Task: give the experimental result for SiO2 (α-quartz, isothermal, constant electric field, 298 K).
Answer: elastic constant C13 11.66 GPa

Task: give the experimental result for Ca5(PO4)3F (fluorapatite, 298 K).
Answer: elastic constant C13 57.5 GPa

Q: What elastic constant C13 has been measured for Ba2NaNb5O15?
A: 50 GPa.

Task: give the experimental result for Zn (hexagonal, adiabatic, 500 K).
Answer: elastic constant C13 50.8 GPa

Task: give the experimental result for Er (P63/mmc, hcp, 298 K).
Answer: elastic constant C13 22.7 GPa

Q: What elastic constant C13 has been measured for Cd (300 K)?
A: 40.53 GPa.

Task: give the experimental result for Zn (hexagonal, 295 K).
Answer: elastic constant C13 53 GPa

Q: What elastic constant C13 has been measured for Sb (295 K)?
A: 29.2 GPa.